Reported measurements

As measured, Si3N4 (ceramic, hot-pressed, 273 to 1673 K) is found to have a linear thermal expansion coefficient of 2.95 10⁻⁶/K.

VB2 (293 to 2273 K) was studied experimentally, and its linear thermal expansion coefficient equals 8.3 10⁻⁶/K.

AgGaS2 (in the basal plane, 298 to 773 K) was studied experimentally, and its linear thermal expansion coefficient equals 17.3 10⁻⁶/K.

As measured, MoSi2 (ceramic, typical value, 293 to 1273 K) is found to have a linear thermal expansion coefficient of 7.9 10⁻⁶/K.

Mg0.4Al2.4O4 (Fd-3m, spinel) was studied experimentally, and its linear thermal expansion coefficient equals 5.62 10⁻⁶/K.

As measured, La2Mg3(NO3)12(H2O)24 (trigonal, in the basal plane, 300 K) is found to have a linear thermal expansion coefficient of 14.7 10⁻⁶/K.

La0.84Sr0.16MnO3 was studied experimentally, and its linear thermal expansion coefficient equals 11.62 10⁻⁶/K.

BeO (ceramic, ceramic of density 2.80, 298 to 973 K) was studied experimentally, and its linear thermal expansion coefficient equals 8.4 10⁻⁶/K.

HfC (Fm-3m, fcc B1, 298 K) was studied experimentally, and its linear thermal expansion coefficient equals 6.6 10⁻⁶/K.

Sc2W3O12 (average, 10 to 450 K) was studied experimentally, and its linear thermal expansion coefficient equals -2.2 10⁻⁶/K.

AlP (F-43m, zincblende, 300 K) was studied experimentally, and its linear thermal expansion coefficient equals 4.2 10⁻⁶/K.

B4C (rhombohedral) was studied experimentally, and its linear thermal expansion coefficient equals 5.6 10⁻⁶/K.

Mg (P63/mmc, hcp, 293 to 373 K) was studied experimentally, and its linear thermal expansion coefficient equals 25.6 10⁻⁶/K.

W (300 K) was studied experimentally, and its linear thermal expansion coefficient equals 4.31 10⁻⁶/K.

As measured, Al2O3(H2O)3 (α-Al2O3·3H2O, along perpendicular to (001), 298 to 373 K) is found to have a linear thermal expansion coefficient of 15.4 10⁻⁶/K.

As measured, CaF2 (Fm-3m, powder, fluorite, 678 K) is found to have a linear thermal expansion coefficient of 24.56 10⁻⁶/K.

As measured, CoPt (commercial permanent-magnet alloy, 76.7 wt% Pt) is found to have a linear thermal expansion coefficient of 11.4 10⁻⁶/K.

As measured, Al2O3 (R-3c, corundum, in the basal plane) is found to have a linear thermal expansion coefficient of 5.3 10⁻⁶/K.

As measured, Mo (bcc, room temperature or 0-100 C mean) is found to have a linear thermal expansion coefficient of 4.9 10⁻⁶/K.

As measured, Mg (500 K) is found to have a linear thermal expansion coefficient of 29.2 10⁻⁶/K.

As measured, Fe0.6Co0.4 (nominal 40% Co) is found to have a linear thermal expansion coefficient of 9.5 10⁻⁶/K.

ZrO2 (polycrystal, monoclinic, 293 K) was studied experimentally, and its linear thermal expansion coefficient equals 8.8 10⁻⁶/K.

As measured, BeO (700 to 1478 K) is found to have a linear thermal expansion coefficient of 10.3 10⁻⁶/K.

As measured, Se (P3121, grey, hexagonal, in the basal plane, 233 to 288 K) is found to have a linear thermal expansion coefficient of 74.09 10⁻⁶/K.